Laboratory data

According to lab measurements, Ni (99.95% purity) has a Curie temperature of 626 K.
In the laboratory, EuLiH3 shows a Curie temperature of 38 K.
In the laboratory, GdAl2 (Laves) shows a Curie temperature of 175 K.
According to lab measurements, CrBe12 (tetragonal MoBe12 type) has a Curie temperature of 50 K.